When GaAs (Cu-related acceptor, separate centre from the 0.156 eV one, for Cu) is measured, the defect level above the valence band is 0.45 eV.
Researchers measured ZnGeP2 (acceptor, Cu on Zn site, for Cu) and found that its defect level above the valence band is 0.3 eV.
When Ge (first acceptor level, Au0/Au-, substitutional, for Au) is measured, the defect level above the valence band is 0.15 eV.
When Si (for Hg) is measured, the defect level above the valence band is 0.39 eV.
Researchers measured GaAs (Cr3+/Cr4+ hole trap, Ga site, approximate optical threshold, low temperature, for Cr) and found that its defect level above the valence band is 0.45 eV.
Researchers measured Si (isolated S+ centre, B-codoped, for S) and found that its defect level above the valence band is 0.59 eV.
Researchers measured Si (acceptor, 0/- level, for Zn) and found that its defect level above the valence band is 0.31 eV.
Researchers measured GaAs (acceptor, related to presence of Si, for As vacancy complex) and found that its defect level above the valence band is 0.22 eV.
Researchers measured ZnGeP2 (acceptor, heavy doping, for In) and found that its defect level above the valence band is 0.03 eV.
When C (Fd-3m, diamond, donor, for nitrogen aggregates, 300 K) is measured, the defect level above the valence band is 1.45 eV.
When ZnGeP2 (acceptor, light doping, approximate, for In) is measured, the defect level above the valence band is 0.4 eV.
When GaN (acceptor, one of five Zn levels, for Zn) is measured, the defect level above the valence band is 1.42 eV.
When SiC (R3m, 15R, acceptor, one of several inequivalent sites, for Al) is measured, the defect level above the valence band is 0.223 eV.
Researchers measured GaN (film, acceptor, thermal activation energy in p-type films before irradiation, for Mg) and found that its defect level above the valence band is 0.15 eV.
Researchers measured GaAs (acceptor, isolated impurity limit, approximate, for Mn) and found that its defect level above the valence band is 0.1 eV.
Researchers measured InP (acceptor, for Ge) and found that its defect level above the valence band is 0.21 eV.
When InAs (acceptor, for Ge) is measured, the defect level above the valence band is 0.014 eV.
When Si (ion-implanted impurity, for Zn) is measured, the defect level above the valence band is 0.26 eV.
When SiC (4H, donor, for V) is measured, the defect level above the valence band is 1.4 eV.
Researchers measured Si (for interstitial C-interstitial O pair) and found that its defect level above the valence band is 0.36 eV.
Researchers measured GaAs (deep acceptor, for Cr) and found that its defect level above the valence band is 0.79 eV.
Researchers measured C (diamond, acceptor, approximate value, for B) and found that its defect level above the valence band is 0.35 eV.
Researchers measured Si (PtH/H2-related, for Pt-H complex) and found that its defect level above the valence band is 0.4 eV.
Researchers measured Si (donor 0/+, interstitial, for Fe) and found that its defect level above the valence band is 0.39 eV.